Laboratory data

- CdTe (fastest component of multi-part profile, for I): diffusion prefactor D0 (lab-measured) 7e-11 cm²/s
- GaAs (for Te, 1270 to 1370 K): diffusion prefactor D0 (lab-measured) 2.6e-05 cm²/s